Measured properties

According to lab measurements, KCl (dissociated Schottky defect) has a Schottky defect formation energy of 51 kcal/mol.
According to lab measurements, CsBr has a Schottky defect formation energy of 46 kcal/mol.